compound, source, formation enthalpy [kJ/mol]
"CaS (oldhamite, 298.15 K)", lab-measured, -477
CuBr2(H2O)4, lab-measured, -1320
"Na2Mg3Al2Si8O22(OH)2 (C2/m, glaucophane, 298 K)", lab-measured, -12000
Zn0.12UO2.95 (298.15 K), lab-measured, -1240
InBr (298.15 K), lab-measured, -175
"CdSe (α, 298.15 K)", lab-measured, -147
Fe2O3 (298 K), lab-measured, -822
SiO2 (298 K), lab-measured, -911
Al4U, lab-measured, -130
CdCO3 (298 K), lab-measured, -747
"HgI2 (coccinite, 298.15 K)", lab-measured, -105
"UO3 (γ, 298 K)", lab-measured, -1230
MgSiF6(H2O)6 (monoclinic), lab-measured, -4580
Ho(IO3)3 (298.15 K), lab-measured, -1380
"Mg5Al2Si3O10(OH)8 (clinochlore, 298.15 K)", lab-measured, -8920
Pd4S (298 K), lab-measured, -67
Ca(OH)2 (298 K), lab-measured, -987
"HBO2 (Pnma, orthorhombic, HBO2-III, 298.15 K)", lab-measured, -789
PH4Cl (298.15 K), lab-measured, -145
MgCl2 (298 K), lab-measured, -641
CNI (298.15 K), lab-measured, 166
PtCl4(H2O)5, lab-measured, -1750
Hg2Cl2 (298 K), lab-measured, -265
P4S3 (298 K), lab-measured, -154